Laboratory data

In the laboratory, Fe (for Fe) shows an activation energy of diffusion of 64 kcal/mol.

According to lab measurements, U (polycrystal, γ, for Fe, 1060 to 1263 K) has an activation energy of diffusion of 12.01 kcal/mol.

According to lab measurements, U (Im-3m, γ (bcc), high-temperature linear part of Arrhenius plot, for Au) has an activation energy of diffusion of 33.8 kcal/mol.

According to lab measurements, NaCl (halite, via neutral vacancy pairs, approximate, for Cl) has an activation energy of diffusion of 57 kcal/mol.

In the laboratory, Ca0.16Zr0.84O1.84 (for Zr) shows an activation energy of diffusion of 109 kcal/mol.

In the laboratory, Ti (α, chemical diffusion, for Mo, 873 to 1073 K) shows an activation energy of diffusion of 28.4 kcal/mol.

In the laboratory, ZnAl2O4 (spinel, for Zn) shows an activation energy of diffusion of 78 kcal/mol.

In the laboratory, Ti (β, for O, 1223 to 1688 K) shows an activation energy of diffusion of 48 kcal/mol.

In the laboratory, Cu0.557Zn0.443 (for Cu, 913 to 1143 K) shows an activation energy of diffusion of 25 kcal/mol.

According to lab measurements, SiO2 (amorphous, type 1 silica, for Na, 843 to 1273 K) has an activation energy of diffusion of 21.1 kcal/mol.

In the laboratory, Zr0.48Nb0.52C0.9 (for C, 2500 to 3100 K) shows an activation energy of diffusion of 96.5 kcal/mol.

According to lab measurements, Al (Fm-3m, fcc, 0.70 at% Si, for Si) has an activation energy of diffusion of 31.5 kcal/mol.